{"formula": "MgBr2 (298 K)", "source": "experimental", "density [kg/m³]": 3720}
{"formula": "Si3N4 (β, theoretical pore-free density)", "source": "experimental", "density [kg/m³]": 3190}
{"formula": "Mg (P63/mmc, hcp)", "source": "experimental", "density [kg/m³]": 1740}
{"formula": "H2 (solid, normal hydrogen, 10 K)", "source": "experimental", "density [kg/m³]": 88}